Values from experiment

[experimental] Cr(NH3)6Cr(CN)6: magnetic order = ferromagnetic
[experimental] TbFeSi (P4/nmm, PbFCl type): magnetic order = ferromagnetic
[experimental] CoBr2 (P-3m1, CdI2 type): magnetic order = antiferromagnetic
[experimental] TbH2.18: magnetic order = antiferromagnetic
[experimental] Fe0.7Zn0.3V2O4 (polycrystal, spinel): magnetic order = ferrimagnetic
[experimental] NdCrO3 (canted, Cr spins): magnetic order = antiferromagnetic
[experimental] Rb2CuCl4(H2O)2 (P42/mnm, K2CuCl4·2H2O type): magnetic order = ferromagnetic
[experimental] La0.7Ca0.3MnO3: magnetic order = ferromagnetic
[experimental] NpB2C (R-3m, polycrystal, ThB2C type): magnetic order = antiferromagnetic
[experimental] La0.2Ca0.8MnO3 (perovskite, C type): magnetic order = antiferromagnetic
[experimental] DyMnO3 (long-wavelength modulated Mn order): magnetic order = antiferromagnetic
[experimental] Sr2FeO3 (G-type): magnetic order = antiferromagnetic
[experimental] PrH2: magnetic order = antiferromagnetic
[experimental] GdCuSi (P6/mmm, AlB2 type): magnetic order = ferromagnetic
[experimental] ZnFe2O4 (Fd-3m, normal spinel, below 10 K): magnetic order = antiferromagnetic
[experimental] FeWO4 (wolframite): magnetic order = antiferromagnetic
[experimental] Gd4Bi3 (I-43d, anti-Th3P4 type): magnetic order = ferromagnetic
[experimental] Ni76.41Al23.59 (Pm-3m, Cu3Au type): magnetic order = ferromagnetic
[experimental] VI2 (collinear structure below lower first-order transition): magnetic order = antiferromagnetic
[experimental] Sr2NiWO6 (I4/m, double perovskite): magnetic order = antiferromagnetic
[experimental] Fe2CrSi (film, B2): magnetic order = ferromagnetic
[experimental] MnS2 (Pa-3, pyrite, C2): magnetic order = antiferromagnetic
[experimental] CsMnBr3(H2O)2 (orthorhombic): magnetic order = antiferromagnetic
[experimental] U(Pt0.95Pd0.05)3 (long-range order): magnetic order = antiferromagnetic
[experimental] KCrF3 (perovskite-related): magnetic order = antiferromagnetic
[experimental] FeF3 (rhombohedral VF3 type): magnetic order = antiferromagnetic
[experimental] Mn1.85Co0.15Sb (low-temperature state; ferrimagnetic above the transition): magnetic order = antiferromagnetic
[experimental] CrPt3 (ordered alloy): magnetic order = ferrimagnetic
[experimental] Cr (sinusoidal): magnetic order = antiferromagnetic
[experimental] UN1.73 (body-centred cubic): magnetic order = antiferromagnetic
[experimental] Pd2MnSn (Heusler): magnetic order = ferromagnetic
[experimental] KCrF3 (tetragonal, A-type): magnetic order = antiferromagnetic